{"formula": "(NO)NO3 (Pna21, ionic nitrosonium nitrate, orthorhombic, Birch-Murnaghan fit, extrapolated to zero pressure, 298 K)", "source": "lab-measured", "bulk modulus [GPa]": 45.2}
{"formula": "Ge (298 K)", "source": "lab-measured", "bulk modulus [GPa]": 69.63}
{"formula": "NaCl (Fm-3m, B1, 298 K)", "source": "lab-measured", "bulk modulus [GPa]": 23.74}
{"formula": "Al2BeO4 (Pnma, olivine, isothermal, K' fixed at 4, natural sample, 300 K)", "source": "lab-measured", "bulk modulus [GPa]": 242}
{"formula": "SnO2 (P42/mnm, rutile)", "source": "lab-measured", "bulk modulus [GPa]": 203}
{"formula": "Ag0.9808Cd0.0192 (from (C11+2C12)/3)", "source": "lab-measured", "bulk modulus [GPa]": 101.4}
{"formula": "Ar (solid, 0 K)", "source": "lab-measured", "bulk modulus [GPa]": 2.68}
{"formula": "Mg1.8Fe0.2SiO4 (olivine, isothermal, isotropic average, 300 K)", "source": "lab-measured", "bulk modulus [GPa]": 128}